Researchers measured W and found that its longitudinal speed of sound is 5170 m/s. When SiC (P63mc, 6H, 300 K) is measured, the longitudinal speed of sound is 13300 m/s. When Er (P63/mmc, hexagonal close-packed) is measured, the longitudinal speed of sound is 3100 m/s. When SnSe (along b, 300 K) is measured, the longitudinal speed of sound is 2730 m/s. When BaTiO3 (ceramic, unpoled, hot-pressed, 298 K) is measured, the longitudinal speed of sound is 4640 m/s. Researchers measured TiSe2 (P-3m1, trigonal, hexagonal reciprocal-space direction, along [100]) and found that its longitudinal speed of sound is 4870 m/s. Researchers measured SiO2 (quartz, along x) and found that its longitudinal speed of sound is 5740 m/s. When SiO2 (α-quartz, isotropic average, natural mineral) is measured, the longitudinal speed of sound is 6030 m/s. Researchers measured PuO2 (Fm-3m, ceramic, fluorite, corrected to full density, 300 K) and found that its longitudinal speed of sound is 5570 m/s. When Cd (typical value) is measured, the longitudinal speed of sound is 2800 m/s. When Gd is measured, the longitudinal speed of sound is 2950 m/s. Researchers measured GeO2 (amorphous) and found that its longitudinal speed of sound is 3510 m/s.